compound, source, refractive index
"LiNbO3 (at 632.8 nm, along c)", measured, 2.2044
"NH4H2PO4 (at 300 nm, tetragonal, in the basal plane)", measured, 1.5668
"HIO3 (at 1064 nm, middle principal value, 293 K)", measured, 1.928
"(NH4)2SO4 (Pnma, at 589 nm, mascagnite, least principal value)", measured, 1.52
HgS (optical region), measured, 2.85
"(NH4)3ZnCl5 (at 589 nm, middle principal value)", measured, 1.538
"Ca2Mg5Si8O22(OH)2 (at 589 nm, tremolite, middle principal value)", measured, 1.623
"Rb2Fe(SO4)2(H2O)6 (at 589 nm, least principal value)", measured, 1.4812
"SiO2 (P42/mnm, at 589 nm, stishovite, mean index)", measured, 1.806
Al (at 688.8 nm), measured, 1.83
"LiAlSiO4 (at 589 nm, middle principal value)", measured, 1.578
"SrF2 (at 589 nm, undoped)", measured, 1.438